Values from experiment

Task: give the experimental result for Sn (α).
Answer: electron mass 0.024 m_e

Task: give the experimental result for InSb (cubic, 4.2 K).
Answer: electron mass 0.014 m_e

Q: What electron mass has been measured for GaAs (zone-centre band edge, estimated for 0 K, 0 K)?
A: 0.066 m_e.

Q: What electron mass has been measured for Ga0.47In0.53As (lattice matched to InP)?
A: 0.041 m_e.